## LaB6 (from measured elastic constants, along [100], 300 K)
Experimental results
Young's modulus: 452 GPa

## FeAl (Pm-3m, polycrystal, B2, typical for 40-49 at.% Al)
Experimental results
Young's modulus: 250 GPa

## SiC (ceramic, mixed 4H/6H, powder with 1.69 wt% O, 3.20 g/cm3)
Experimental results
Young's modulus: 453 GPa

## SiC (ceramic, β, sintered, General Electric, 298 K)
Experimental results
Young's modulus: 378 GPa

## ZrO2 (293 K)
Experimental results
Young's modulus: 242 GPa

## CaCO3 (R-3c, calcite, direction in the plane normal to the twofold axis, along -51 deg from c)
Experimental results
Young's modulus: 50 GPa

## Cr0.415Al0.585N (Fm-3m, film, cubic B1)
Experimental results
Young's modulus: 370 GPa

## Si (whisker, 298 K)
Experimental results
Young's modulus: 182 GPa